Experiment gives MgF2 (298 K) a formation enthalpy of -1100 kJ/mol.